Values from experiment

formula, source, linear thermal expansion coefficient [10⁻⁶/K]
"Be3Al2(SiO3)6 (P6/mcc, beryl, along c, 313 K)", measured, -1.06